Measured properties

When Ni0.771Fe0.229 (78 wt% Ni permalloy, 298 K) is measured, the saturation magnetisation is 1.07 T.